{"formula": "Fe2SiO4 (at 589 nm, fayalite, mineral)", "source": "experimental", "refractive index": 1.8642}
{"formula": "Na6H2Ti(SiO3)6 (at 589 nm, kazakovite, in the basal plane)", "source": "experimental", "refractive index": 1.648}
{"formula": "HgS (at 1060 nm, trigonal (32), in the basal plane, 293 K)", "source": "experimental", "refractive index": 2.7}
{"formula": "Mg(ClO4)2(H2O)6 (P6/mmm, white light, in the basal plane)", "source": "experimental", "refractive index": 1.482}
{"formula": "Ba (at 589 nm)", "source": "experimental", "refractive index": 0.9}
{"formula": "Nb2O5 (C2/c, at 632.8 nm, B)", "source": "experimental", "refractive index": 2.64}
{"formula": "Na2CO3(H2O)10 (at 589 nm, anisotropic crystal)", "source": "experimental", "refractive index": 1.425}
{"formula": "CoSi2 (Fm-3m, film, at 2480 nm, fluorite, thin film grown by MBE)", "source": "experimental", "refractive index": 2.72}
{"formula": "ZrSiO4 (I41/amd, at 589 nm, zircon, typical value, natural undamaged (high) zircon, along c)", "source": "experimental", "refractive index": 1.984}
{"formula": "BaWO4 (at 1064 nm, tetragonal)", "source": "experimental", "refractive index": 1.84}
{"formula": "CsBr", "source": "experimental", "refractive index": 1.7}
{"formula": "LiAlOHPO4 (at 589 nm, middle principal value)", "source": "experimental", "refractive index": 1.629}
{"formula": "Na6Ca2(AlSiO4)6(CO3)2 (at 589 nm, cancrinite, anisotropic crystal)", "source": "experimental", "refractive index": 1.52}
{"formula": "Fe2TeO6(H2O)3 (at 589 nm, cuzticite)", "source": "experimental", "refractive index": 2.06}
{"formula": "Ca3Si2O7 (P21/c, at 589 nm, rankinite, least principal value)", "source": "experimental", "refractive index": 1.641}
{"formula": "Zr (at 633 nm, in the basal plane)", "source": "experimental", "refractive index": 2.18}
{"formula": "SiO2 (amorphous, at 589 nm, IR grade)", "source": "experimental", "refractive index": 1.4586}
{"formula": "K2U6O19(H2O)11 (at 589 nm, compreignacite, greatest principal value)", "source": "experimental", "refractive index": 1.802}
{"formula": "Cu(UO2)2(PO4)2(H2O)8 (at 589 nm, in the basal plane)", "source": "experimental", "refractive index": 1.61}
{"formula": "Mg2(UO2)(CO3)3(H2O)18 (P21/c, at 589 nm, bayleyite, middle principal value)", "source": "experimental", "refractive index": 1.49}
{"formula": "TiO2 (amorphous, film, at 550 nm)", "source": "experimental", "refractive index": 2.51}
{"formula": "CaCu(AsO4)(OH) (at 589 nm, conichalcite, natural crystal, minor V for As, middle principal value)", "source": "experimental", "refractive index": 1.831}
{"formula": "Al (at 532 nm, 298 K)", "source": "experimental", "refractive index": 0.85}
{"formula": "Al2O3 (at 589 nm, hexagonal)", "source": "experimental", "refractive index": 1.76}
{"formula": "CaSiO3 (P1, at 589 nm, β, wollastonite-1A, middle principal value)", "source": "experimental", "refractive index": 1.6256}
{"formula": "Na2Al2Si6O16(H2O)3 (at 589 nm, analcite, synthetic, hydrothermal, isotropic)", "source": "experimental", "refractive index": 1.482}
{"formula": "NaBr (extrapolated to infinite wavelength)", "source": "experimental", "refractive index": 1.613}
{"formula": "AlAs (at indirect band gap photon energy)", "source": "experimental", "refractive index": 3.2}
{"formula": "Si3N4 (amorphous, film, LPCVD at 850 C, NH3/SiH4 = 6.67, second run series)", "source": "experimental", "refractive index": 1.992}
{"formula": "V2O5 (film, at 600 nm, sol-gel spin-coated, acetone added to sol, annealed 320 C)", "source": "experimental", "refractive index": 2.24}
{"formula": "NaBeSi3O7(OH) (at 589 nm, epididymite, middle principal value)", "source": "experimental", "refractive index": 1.544}
{"formula": "K2SO4", "source": "experimental", "refractive index": 1.49}